CdSe0.60Te0.40 (P63mc, powder, wurtzite, nominal composition, coexisting with cubic phase) was studied experimentally, and its unit cell equals a = 4.43 Å, c = 7.23 Å.
NaAlP2S6 (orthorhombic) was studied experimentally, and its unit cell equals a = 8.04 Å, b = 10.95 Å, c = 20.88 Å.
Cs2HfBr6 (Fm-3m, K2PtCl6 type) was studied experimentally, and its unit cell equals a = 10.91 Å.
BiLiYb (P63mc, powder, LiSnY type) was studied experimentally, and its unit cell equals a = 9.6 Å, c = 7.63 Å.
As measured, Na(ClO3)0.59(BrO3)0.41 (303 K) is found to have a unit cell of a = 6.64 Å.
TlPbAs3S6 (edenharterite) was studied experimentally, and its unit cell equals b = 47.6 Å.
As measured, Nb5Si3 (β (T1)) is found to have a unit cell of a = 10.08 Å, c = 5.08 Å.
Nb2O5 (TT (pseudo-hexagonal)) was studied experimentally, and its unit cell equals a = 3.61 Å, c = 3.92 Å.
SnNbS3 (orthorhombic) was studied experimentally, and its unit cell equals c = 11.75 Å.
Li0.24PbTiS3 (monoclinic) was studied experimentally, and its unit cell equals a = 5.82 Å, b = 5.75 Å, c = 23.84 Å.
Sb2TeSe2 (hexagonal, approximate, end of single-phase solid solution range) was studied experimentally, and its unit cell equals a = 4.12 Å, c = 29.5 Å.
As measured, Yb5CuSn3 (P63/mcm, Ti5Ga4 type) is found to have a unit cell of a = 8.89 Å, c = 6.52 Å.
As measured, NaHoF4 (P-6, hexagonal) is found to have a unit cell of a = 5.99 Å, c = 3.53 Å.
As measured, Na8Si46 (Pm-3n, type-I clathrate, 298 K) is found to have a unit cell of a = 10.2 Å.
HSrFe3(PO4)2(OH)6 (R-3m, benauite) was studied experimentally, and its unit cell equals a = 7.28 Å, c = 16.85 Å.
As measured, CeDyS3 (Gd2S3 type) is found to have a unit cell of a = 7.34 Å, b = 3.95 Å, c = 15.28 Å.
As measured, Na8(AlO2)8(SiO2)16(H2O)24 (gmelinite) is found to have a unit cell of a = 13.75 Å, c = 10.05 Å.
MgAl(SO4)2Cl(H2O)14 (magnesioaubertite) was studied experimentally, and its unit cell equals a = 6.31 Å, b = 13.2 Å, c = 6.29 Å.
CaMg3(CO3)4 (R32, huntite) was studied experimentally, and its unit cell equals a = 9.51 Å.
Fe (Im-3m, bcc, 293 K) was studied experimentally, and its unit cell equals a = 2.87 Å.
As measured, Li2MnSnSe4 (orthorhombic) is found to have a unit cell of a = 8.38 Å, b = 7.16 Å, c = 6.75 Å.
As measured, SmBa2Cu3O7 (orthorhombic) is found to have a unit cell of b = 3.91 Å.
As measured, ZrCr2 (P63/mmc, C14, unbaked) is found to have a unit cell of a = 5.09 Å.
NdScO3 (orthorhombic) was studied experimentally, and its unit cell equals a = 5.58 Å, b = 5.78 Å, c = 8 Å.